Laboratory data

According to lab measurements, Pb0.934Sr0.066Se (film, PbSe-like mode) has a zone-centre TO phonon of 48 cm⁻¹.